Measured properties

- POF3: melting point (experimental) -39.8 °C
- K2BeCl4: melting point (experimental) 536 °C
- Fe2P: melting point (experimental) 1370 °C
- Pr: melting point (experimental) 935 °C
- PoCl4 (monoclinic, in Cl2 vapour): melting point (experimental) 300 °C
- H2O (hexagonal ice): melting point (experimental) 0 °C
- Al6Si2O13 (Pbam, mullite, incongruent, to alumina and liquid; melting behaviour disputed): melting point (experimental) 1828 °C
- Ag (99.99% pure silver): melting point (experimental) 960 °C
- MnTeO3 (powder, normal-pressure form, incongruent, melts with decomposition): melting point (experimental) 850 °C
- Ni: melting point (experimental) 1460 °C
- USi (incongruent, peritectic): melting point (experimental) 1575 °C
- RbCl: melting point (experimental) 714 °C
- Al3Zr (I4/mmm, DO23): melting point (experimental) 1582 °C
- Cs3Dy(SO4)3 (incongruent): melting point (experimental) 962 °C
- RbAlSi2O6 (Rb-analcime, modification B, dry): melting point (experimental) 1675 °C
- ZrB2: melting point (experimental) 3244 °C